| formula | ordered moment [μB], lab-measured |
|---|---|
| UBi2 (P4/nmm, for U, 80 K) | 2.1 |
| CeRh2Si2 (for Ce) | 1.38 |